Laboratory data

By experiment, one obtains for Ni (from saturation magnetisation) a saturation moment per atom of 0.61 μB.